Experimental results

Researchers measured Na5Cr3F14 (powder, α) and found that its Curie temperature is 18 K.
Researchers measured Co0.6Ni0.4 and found that its Curie temperature is 1173 K.